Measured properties

KMg3AlSi3O10(OH)2 (at 589 nm, phlogopite, greatest principal value) by measurement -> refractive index 1.598
SnSe2 (at 589 nm, least principal value) by measurement -> refractive index 2.88
K2Mg(SO4)2(H2O)6 (at 589 nm, schoenite, middle principal value) by measurement -> refractive index 1.463
AgBr (at 589 nm, bromargyrite) by measurement -> refractive index 2.25
CaCO3(H2O)6 (at 589 nm, middle principal value) by measurement -> refractive index 1.535
NaAl(SiO3)2 (C2/c, at 589 nm, jadeite, least principal value) by measurement -> refractive index 1.654
Cs2Ni(SO4)2(H2O)6 (at 589 nm, middle principal value, 298 K) by measurement -> refractive index 1.5129
TlI (extrapolated to infinite wavelength) by measurement -> refractive index 2.6
CaSiO3 (P-1, at 589 nm, wollastonite, least principal value) by measurement -> refractive index 1.62
KNbO3 (at 1064 nm, greatest principal value) by measurement -> refractive index 2.258
CaSO4(H2O)2 (at 535 nm, gypsum, least principal value, 378 K) by measurement -> refractive index 1.5209
SiO2 (typical value) by measurement -> refractive index 1.5
CaCO3 (average, white pigment) by measurement -> refractive index 1.63
BaAl2O4 (at 589 nm) by measurement -> refractive index 1.683
PuF4 (at 589 nm, ZrF4 type, middle principal value) by measurement -> refractive index 1.612
In2O3 (film, at 500 nm) by measurement -> refractive index 2
ZnSe (at 900 nm) by measurement -> refractive index 2.503
Al2SiO5 (P-1, at 589 nm, kyanite, greatest principal value) by measurement -> refractive index 1.731
InSb (at 7208 nm, at the band-gap wavelength, 300 K) by measurement -> refractive index 4
Ag2SO4 (Fddd, at 589 nm, orthorhombic, least principal value) by measurement -> refractive index 1.7583
Mg6Al2(OH)16CO3(H2O)4 (at 589 nm, manasseite, along c) by measurement -> refractive index 1.51
K2Pt(NO2)2Cl4 (isomer with NO2 trans to NO2, greatest principal value) by measurement -> refractive index 1.796
MgO (ceramic, at 3000 nm, hot-pressed) by measurement -> refractive index 1.69
W (at 1600 nm, bulk sample) by measurement -> refractive index 2.47